By experiment, one obtains for Si (for V-Au pair) a defect level below the conduction band of 0.2 eV.
Measurements on Si (donor, interstitial, implanted, annealed 670 C, for K) yield a defect level below the conduction band of 0.1 eV.
Measurements on Si (donor, 1.30e17 cm-3 As, for As) yield a defect level below the conduction band of 0.046 eV.
Measurements on GaN (for vacancy cluster) yield a defect level below the conduction band of 0.613 eV.
By experiment, one obtains for Si (n-type, for Au) a defect level below the conduction band of 0.54 eV.
By experiment, one obtains for Si (charge transition (=/-), 20 MeV Br ion irradiated, approximate, for divacancy) a defect level below the conduction band of 0.22 eV.
By experiment, one obtains for Si (for Ni) a defect level below the conduction band of 0.43 eV.
Measurements on Ge (recombination level at dislocations, for dislocation) yield a defect level below the conduction band of 0.14 eV.
Measurements on Si (acceptor, irradiated, for E center (vacancy-phosphorus pair)) yield a defect level below the conduction band of 0.43 eV.
By experiment, one obtains for C (Fd-3m, diamond, donor, optical threshold, for A aggregate (pair of substitutional N atoms)) a defect level below the conduction band of 4.05 eV.
Measurements on Si (double acceptor, upper level, 2-/- transition, for Zn) yield a defect level below the conduction band of 0.55 eV.
By experiment, one obtains for ZnS (for S vacancy) a defect level below the conduction band of 0.17 eV.
By experiment, one obtains for SrAl2O4 (3+ ground state, optical photoionization threshold, approximate, for Ce) a defect level below the conduction band of 3.8 eV.
Measurements on GaAs (double donor, EL2, for As antisite) yield a defect level below the conduction band of 0.76 eV.
By experiment, one obtains for ZnO (acceptor, 0/- level, Cu on Zn site, approximate, for Cu) a defect level below the conduction band of 0.2 eV.
Measurements on Si (donor, for Fe, 300 K) yield a defect level below the conduction band of 0.72 eV.
Measurements on ZnS (F-43m, zinc blende, donor, heavily doped, for Al) yield a defect level below the conduction band of 0.18 eV.
Measurements on C (Fd-3m, film, diamond, shallow donor, deuterated B-doped epilayer, [B] 2-3e17 cm-3, for deuterium-related complex) yield a defect level below the conduction band of 0.34 eV.
Measurements on GaN (N-vacancy-related, compatible with extended defects, for N vacancy) yield a defect level below the conduction band of 0.19 eV.
Measurements on Si (double acceptor, -/2- transition, thermal activation energy, for CuH2 complex) yield a defect level below the conduction band of 0.254 eV.
Measurements on Ge (donor or acceptor, type undetermined, for Pt) yield a defect level below the conduction band of 0.2 eV.
Measurements on KCl (thermal ionization energy of F' centre, from thermal lifetime, for F' centre (anion vacancy with two electrons)) yield a defect level below the conduction band of 0.44 eV.
By experiment, one obtains for SiC (P63mc, 6H, acceptor (-/0), one of two values for inequivalent levels, for V) a defect level below the conduction band of 0.65 eV.
By experiment, one obtains for Si (substitutional-interstitial gold pair, for Au-Au pair) a defect level below the conduction band of 0.44 eV.